{"formula": "Li0.045Co0.955O (Fm-3m, NaCl type)", "source": "lab-measured", "unit cell": "a = 4.244 Å"}
{"formula": "LaKMn0.95Fe0.05MoO6 (polycrystal, orthorhombic double perovskite, 298 K)", "source": "lab-measured", "unit cell": "a = 10.437 Å, b = 9.97 Å, c = 13.069 Å"}